Measured properties

TaC (for W, 2403 to 2573 K) by measurement -> activation energy of diffusion 142 kcal/mol
Fe (Fm-3m, γ, for H) by measurement -> activation energy of diffusion 10 kcal/mol